Values from experiment

Zn (cast) by measurement -> linear thermal expansion coefficient 29.75 10⁻⁶/K